Q: What work function has been measured for Zr (β, 2043 K)?
A: 4 eV.